Task: give the experimental result for AgBr (approximate, for Ag).
Answer: interstitial migration energy 11 kJ/mol

Q: What interstitial migration energy has been measured for AgCl (approximate, for Ag)?
A: 13 kJ/mol.